[measured] Mg3Si4O10(OH)2 (talc): heat capacity = 330 J/(mol K)